Laboratory data

- KAlSi2O6 (at 589 nm, low leucite, tetragonal, greatest principal value): refractive index (measured) 1.509
- PbBr2 (at 589 nm, greatest principal value): refractive index (measured) 2.56
- Na2SiO3 (at 589 nm, least principal value): refractive index (measured) 1.49
- Si3N4 (amorphous, film, 298 K): refractive index (measured) 2.02
- KH2PO4 (at 2000 nm, in the basal plane): refractive index (measured) 1.46
- Al2O3 (R-3c, corundum, approximate, mean index): refractive index (measured) 1.77
- MnAl2O4 (Fd-3m, at 589 nm, spinel): refractive index (measured) 1.848
- Na3PO4(H2O)12 (at 589 nm, trigonal): refractive index (measured) 1.4458
- Al4(SO4)(OH)10(H2O)10 (at 589 nm, paraluminite, least principal value): refractive index (measured) 1.463
- Mg5(SiO4)2(OH)2 (P21/c, at 589 nm, chondrodite, synthetic, least principal value): refractive index (measured) 1.63
- Ni (film, at 589 nm, electrolytically deposited): refractive index (measured) 1.87
- PbCO3 (at 589 nm, cerussite, least principal value): refractive index (measured) 1.803
- ZnS (P63mc, at 1400 nm, wurtzite, along c): refractive index (measured) 2.288
- BaTiO3 (tetragonal, in the basal plane): refractive index (measured) 2.39
- C60 (at 345 nm): refractive index (measured) 2.14
- CaSO4(H2O)2 (at 589 nm, gypsum, approximate, averaged over directions): refractive index (measured) 1.52
- Ba2NaNb5O15 (at 532 nm, orthorhombic, middle principal value, 303 K): refractive index (measured) 2.37
- KBr (at 10000 nm, cubic, 298 K): refractive index (measured) 1.5264
- Sb2S3 (amorphous, at 1550 nm): refractive index (measured) 2.712
- Mn3Ga2(GeO4)3 (at 589 nm): refractive index (measured) 1.93
- K2Mg(SO4)2(H2O)6 (at 434 nm, middle principal value): refractive index (measured) 1.472
- Si (polycrystal, at 248 nm, polysilicon): refractive index (measured) 1.69
- K2Mn2(SO4)3: refractive index (measured) 1.572
- Si (at 564 nm): refractive index (measured) 4.042